Experiments find that V (bcc) has a Poisson's ratio of 0.36.